Experimental results

[experimental] CaAl2Si7O18(H2O)6 (heulandite, self-diffusion of zeolitic water, for H2O): diffusion prefactor D0 = 0.76 cm²/s
[experimental] PbO (polycrystal, yellow, very uncertain prefactor, for Pb, 761 to 873 K): diffusion prefactor D0 = 100000 cm²/s
[experimental] CdSe (Se-saturated, for Se, 973 to 1273 K): diffusion prefactor D0 = 0.0026 cm²/s
[experimental] Pd (for T): diffusion prefactor D0 = 0.0072 cm²/s
[experimental] Fe (Im-3m, α, bcc, ferromagnetic range, for Cu): diffusion prefactor D0 = 0.47 cm²/s
[experimental] Cu0.84Al0.16 (for Al): diffusion prefactor D0 = 253 cm²/s
[experimental] W (bcc, for H, 270 to 2500 K): diffusion prefactor D0 = 0.0038 cm²/s
[experimental] Pr (polycrystal, β, for Zn, 1095 to 1194 K): diffusion prefactor D0 = 0.63 cm²/s
[experimental] NiAl2O4 (for Fe): diffusion prefactor D0 = 1.33 cm²/s
[experimental] Si (intrinsic, neutral-vacancy term, for Ga): diffusion prefactor D0 = 0.37 cm²/s
[experimental] Na (Im-3m, polycrystal, bcc, for Na, 273 to 371 K): diffusion prefactor D0 = 0.145 cm²/s
[experimental] Pb (chemical diffusion, 0-4 at.% Hg, for Hg, 450 to 470 K): diffusion prefactor D0 = 0.35 cm²/s
[experimental] AuCd (Pm-3m, B2, for Au, 573 to 863 K): diffusion prefactor D0 = 0.17 cm²/s
[experimental] Mg (chemical diffusion, up to solubility limit, for Be, 773 to 873 K): diffusion prefactor D0 = 8.06 cm²/s
[experimental] Ge (for Ag, 973 to 1173 K): diffusion prefactor D0 = 0.044 cm²/s
[experimental] Al (intrinsic Si diffusivity, 0-0.5 at.% Si, for Si, 753 to 893 K): diffusion prefactor D0 = 3.95 cm²/s
[experimental] Hf (α, for Al, 1023 to 1173 K): diffusion prefactor D0 = 170 cm²/s
[experimental] Fe0.92Si0.08 (α, chemical interdiffusion, for Si, 1073 to 1673 K): diffusion prefactor D0 = 35 cm²/s
[experimental] Ge (for Ge, 808 to 1177 K): diffusion prefactor D0 = 13.2 cm²/s
[experimental] Pb (for Cd, 423 to 593 K): diffusion prefactor D0 = 0.41 cm²/s
[experimental] Ni0.58Al0.42 (β, for Ni, 1273 to 1623 K): diffusion prefactor D0 = 0.035 cm²/s
[experimental] Ni0.515Co0.485 (for Co, 1172 to 1465 K): diffusion prefactor D0 = 0.12 cm²/s
[experimental] Al (for Fe, 793 to 933 K): diffusion prefactor D0 = 910000 cm²/s
[experimental] Pd (infinite H dilution, for H, 233 to 473 K): diffusion prefactor D0 = 0.0025 cm²/s